Measurements on Fe3O4 (orthorhombic low-temperature, Fe3+ on A and B sites, for Fe, 85 K) yield a hyperfine field of 510 kOe.
Measurements on Sr2FeMoO6 (polycrystal, tetragonal double perovskite, Fe on ordered site, partly disordered, annealed 1100 C, for Fe, 10 K) yield a hyperfine field of 466 kOe.
By experiment, one obtains for Fe3C (Pnma, cementite (θ), synthesized, for Fe, 298 K) a hyperfine field of 208 kOe.
Measurements on FeF2 (field along local x axis, for Fe) yield a hyperfine field of 330 kOe.
Measurements on NiFe2O4 (tetrahedral site, for Fe, 300 K) yield a hyperfine field of 490 kOe.
By experiment, one obtains for Gd2Fe17C1.2 (for Gd) a hyperfine field of 106.9 kOe.
By experiment, one obtains for Fe0.52Rh0.48 (Fe(II) site, for Fe, 298 K) a hyperfine field of 384 kOe.
By experiment, one obtains for CrFe2Se4 (lower-field site of two Fe sites, magnetically ordered, for Fe) a hyperfine field of 141 kOe.
Measurements on Ca3Fe3.5V1.5O12 (garnet, tetrahedral site, centre of gravity of line, for V, 4.2 K) yield a hyperfine field of 14 kOe.
By experiment, one obtains for BiFeO3 (ceramic, rhombohedral, sextet 1, spin-modulated structure, for Fe, 298 K) a hyperfine field of 495.81 kOe.
Measurements on V3O5 (at dilute 57Fe dopant, 1 at.%, for Fe, 4.2 K) yield a hyperfine field of 390 kOe.
Measurements on Rh2MnSn (Fm-3m, L2_1 Heusler, dilute Ru impurity at Rh site, for Ru, 77 K) yield a hyperfine field of 190.4 kOe.